Reported measurements

BeO by measurement -> bulk modulus 240 GPa
Mg10Si3O14(OH)4 (superhydrous phase B, pressure derivative 5.8, quartz pressure standard, 300 K) by measurement -> bulk modulus 142.6 GPa
LiI (Fm-3m, NaCl structure) by measurement -> bulk modulus 17.26 GPa
KBr (Fm-3m, rocksalt, 293 K) by measurement -> bulk modulus 14.8 GPa
InP (6-coordinate, high-pressure phase) by measurement -> bulk modulus 130 GPa
Cr2GaC (MAX phase) by measurement -> bulk modulus 188 GPa
Ne (solid, 4 K) by measurement -> bulk modulus 1 GPa
BN (c-BN) by measurement -> bulk modulus 398.6 GPa
Tb (α, 298 K) by measurement -> bulk modulus 38.7 GPa
Mg2SiO4 (wadsleyite, isothermal, anhydrous) by measurement -> bulk modulus 174 GPa
Au (298 K) by measurement -> bulk modulus 169.66 GPa
FeTiO3 (R-3, ilmenite, refined with K' = 8) by measurement -> bulk modulus 170 GPa
Ar (solid) by measurement -> bulk modulus 2.83 GPa
KMgF3 (adiabatic) by measurement -> bulk modulus 75.1 GPa
(Fe0.8Mg0.2)2SiO4 (Fd-3m, γ (spinel), K' fixed at 4.0, 298 K) by measurement -> bulk modulus 208 GPa
Cu0.9002Al0.0998 (from single-crystal elastic constants, 298 K) by measurement -> bulk modulus 131.6 GPa
C (Fd-3m, diamond, adiabatic, 72.9 K) by measurement -> bulk modulus 445.8 GPa
Cd (Reuss value from measured single-crystal elastic constants, 298 K) by measurement -> bulk modulus 50.2 GPa
ZrC (polycrystal, cubic, isotropic average from single-crystal data, 293 K) by measurement -> bulk modulus 223 GPa
Mg (hexagonal, derived from measured stiffnesses, Voigt and Reuss averages equal, 240 K) by measurement -> bulk modulus 35.7 GPa
BN (P63mc, wurtzite) by measurement -> bulk modulus 375 GPa
CaO (adiabatic, isotropic average, 900 K) by measurement -> bulk modulus 103.3 GPa
CdS (P63mc, wurtzite) by measurement -> bulk modulus 62.7 GPa
AlPO4 (α-quartz type, adiabatic, Hill average from single-crystal constants, 298 K) by measurement -> bulk modulus 29.3 GPa
Mg0.9898In0.0102 (hexagonal, derived from measured stiffnesses, Voigt and Reuss averages equal, 78 K) by measurement -> bulk modulus 37.3 GPa
Na (370.2 K) by measurement -> bulk modulus 5.744 GPa
CdS (greenockite, adiabatic, 298 K) by measurement -> bulk modulus 62.7 GPa
NaBr (from single-crystal elastic constants, 298 K) by measurement -> bulk modulus 20.2 GPa
FeAl (Pm-3m, B2) by measurement -> bulk modulus 152 GPa
MgF2 (P42/mnm, rutile, isothermal, pressure derivative fixed at 5.1, 298 K) by measurement -> bulk modulus 97.1 GPa
TiB2 by measurement -> bulk modulus 237 GPa
Rh (Fm-3m, fcc) by measurement -> bulk modulus 271 GPa